Values from experiment

[experimental] Ag (Fm-3m, fcc): cohesive energy = 285.96 kJ/mol
[experimental] Si (standard enthalpy of atomisation at 298 K, 298 K): cohesive energy = 456 kJ/mol
[experimental] W (atomisation enthalpy): cohesive energy = 851 kJ/mol
[experimental] Re (P63/mmc, hcp): cohesive energy = 779.1 kJ/mol
[experimental] Rh (sublimation enthalpy at 25 C, 298 K): cohesive energy = 577 kJ/mol
[experimental] C (graphite, sublimation enthalpy at 298 K, 298 K): cohesive energy = 712 kJ/mol
[experimental] S (rhombic, standard enthalpy of atomisation, not 0 K energy): cohesive energy = 276.98 kJ/mol
[experimental] Pd (fcc, heat of atomization at 298 K, 298 K): cohesive energy = 390 kJ/mol
[experimental] Te (0 K): cohesive energy = 197 kJ/mol
[experimental] Ir (atomization enthalpy at 298 K, 298 K): cohesive energy = 669.5 kJ/mol
[experimental] Ra (sublimation enthalpy at 298 K, 298 K): cohesive energy = 159 kJ/mol
[experimental] Pb (atomisation enthalpy): cohesive energy = 196 kJ/mol
[experimental] Ta (sublimation enthalpy at 298.15 K, 298 K): cohesive energy = 782 kJ/mol
[experimental] Eu (heat of sublimation at 298 K, 298 K): cohesive energy = 175.3 kJ/mol
[experimental] Al (standard enthalpy of vaporization to monatomic gas at 298 K, 298 K): cohesive energy = 330 kJ/mol
[experimental] Ti (enthalpy of atomisation at 298 K, 298 K): cohesive energy = 468.6 kJ/mol
[experimental] In (heat of sublimation at 25 C, 298 K): cohesive energy = 240 kJ/mol
[experimental] BN: cohesive energy = 1299 kJ/mol
[experimental] C (cubic (diamond), atomization energy from thermochemical data at 298 K, 298 K): cohesive energy = 715 kJ/mol
[experimental] Ca (enthalpy of atomisation at 298.15 K, 298 K): cohesive energy = 178.2 kJ/mol
[experimental] K (sublimation enthalpy): cohesive energy = 90.8 kJ/mol
[experimental] Au (sublimation enthalpy at 298 K, 298 K): cohesive energy = 378.9 kJ/mol
[experimental] Ce (enthalpy of atomization at 298 K, from standard state, 298 K): cohesive energy = 423 kJ/mol
[experimental] Na (sublimation enthalpy to gas): cohesive energy = 109 kJ/mol
[experimental] Rh (enthalpy of atomization at 298.15 K, 298.15 K): cohesive energy = 556.9 kJ/mol
[experimental] Cs (atomisation enthalpy): cohesive energy = 79 kJ/mol
[experimental] Pt (heat of sublimation at 25 C, 298 K): cohesive energy = 570 kJ/mol
[experimental] Ni (Fm-3m, fcc): cohesive energy = 428.31 kJ/mol
[experimental] Zr: cohesive energy = 609.8 kJ/mol
[experimental] Ru (standard enthalpy of atomization, 298 K): cohesive energy = 640 kJ/mol
[experimental] Li (atomization enthalpy at 298 K, not 0 K, 298 K): cohesive energy = 159.3 kJ/mol
[experimental] Zr (standard enthalpy of atomisation at 298.15 K, 298 K): cohesive energy = 597 kJ/mol